Laboratory data

Measurements on V2O5 (Pmmn, orthorhombic, E perpendicular to c, extrapolated to 0 K, in the basal plane, 0 K) yield an optical gap of 2.54 eV.
Measurements on Mg0.06Sn0.94O2 (P42/mnm, film, rutile, 200 nm sputtered film, annealed 500 °C in air, Tauc plot) yield an optical gap of 4.15 eV.
By experiment, one obtains for WSe2 (p-type, approximate) an optical gap of 1.3 eV.
By experiment, one obtains for CuInSe2 (film, approximate absorption edge, spray-deposited film) an optical gap of 0.95 eV.
By experiment, one obtains for InP (F-43m, film, sphalerite, n-type, phosphorized electrodeposited In film, photoelectrochemical spectral response) an optical gap of 1.29 eV.
By experiment, one obtains for InN (film, direct, a-plane film grown at 500 C, n-type, lowest carrier density, optical absorption) an optical gap of 0.74 eV.
Measurements on HfS3 (ZrSe3 type, optical absorption) yield an optical gap of 2.8 eV.
Measurements on Si (amorphous, film, hydrogenated a-Si:H, undoped, glow-discharge, light-soaked, photoconductivity spectroscopy, 298 K) yield an optical gap of 1.68 eV.
Measurements on TiO2 (P42/mnm, powder, rutile, Fermi-Dirac fit of absorption edge, high purity, diffuse reflectance spectroscopy, 298 K) yield an optical gap of 2.96 eV.
By experiment, one obtains for RhSe2 (298 K) an optical gap of 0.6 eV.
By experiment, one obtains for Fe2TiO5 (ceramic, pseudobrookite, UV-Vis diffuse reflectance) an optical gap of 1.71 eV.
Measurements on TiO2 (P42/mnm, powder, rutile, indirect Tauc plot, P25 calcined at 800 C, UV-Vis Tauc plot) yield an optical gap of 3.01 eV.